Laboratory data

When La1.85Sr0.15CuO4 (from T^3 term, calorimetric) is measured, the Debye temperature is 430 K.
When Li (Im-3m, bcc) is measured, the Debye temperature is 370 K.